Values from experiment

| formula | heat of fusion [kJ/mol], measured |
|---|---|
| As2O3 | 18.7 |
| Cd(NO3)2(H2O)4 (congruent melting) | 32.6 |
| KOH (cubic) | 8.6 |
| Tl | 4.27 |
| Na (from entropy of fusion at 98 C) | 2.64 |
| Al | 10.8 |
| CuF2 | 55.23 |
| KCl | 26.1 |
| Na2SO4 | 24.06 |
| MgSO4(H2O)7 | 49.5 |
| TaBr5 (orthorhombic) | 47.3 |
| Cl2 (solid) | 6.45 |
| KCN (derived from binary phase diagrams) | 14.644 |
| Rb | 2.22 |
| GdF3 | 52.44 |
| Sr | 8.24 |